Task: give the experimental result for USn3 (Pm-3m, AuCu3 type, 300 K).
Answer: resistivity 55 μΩ cm

Q: What resistivity has been measured for Cu (drawn wire, 293 K)?
A: 1.724 μΩ cm.